formula, source, thermal conductivity [W/(m K)]
Fe0.592Ni0.408 (293 K), experimental, 13.4
"Nb (Im-3m, bcc, 300 K)", experimental, 53
MgO (150 K), experimental, 135
"BiCuSeO (lattice part, undoped, electronic part subtracted via Wiedemann-Franz, 298 K)", experimental, 0.52
"UO2 (ceramic, corrected to zero porosity, 873 K)", experimental, 4.416
Si (600 K), experimental, 61.9
"BN (ceramic, hot-pressed, parallel orientation, 973 K)", experimental, 13.3
PbSe (250 K), experimental, 2
"C (monolayer, graphene, suspended, CVD-grown, approximate, one-atom thickness assumed, in the basal plane, 298 K)", experimental, 2800
"VN (typical recommended value, 373 K)", experimental, 13.5
"Bi0.5Sb1.5Te2.91Se0.09 (lattice part, p-type, Te doped, 298 K)", experimental, 0.96
NaCl (195 K), experimental, 13.8
"BeO (ceramic, density 2.8 g/cm3, approximate, 1273 K)", experimental, 20
Be (300 K), experimental, 200
"Mg2.16(Si0.3Ge0.05Sn0.65)0.98Sb0.02 (lattice part, Sb-doped n-type, nominal composition with excess Mg, 298 K)", experimental, 2.06
"C (diamond, 273 K)", experimental, 2760
"Si (p-type, 313 K)", experimental, 129
"TiO2 (ceramic, sintered, density 4.0 g/cm3)", experimental, 11.7
Cu (100 K), experimental, 482
Ce (300 K), experimental, 11.4
Ta (from heat flux at 100 K/cm gradient), experimental, 58
W (293 K), experimental, 168.63
"Be (P63/mmc, polycrystal, hcp, sintered powder, 373 K)", experimental, 165
"Ru0.25Pd0.25Fe0.25Ni0.25Sb3 (Im-3, skutterudite, lattice part)", experimental, 2.4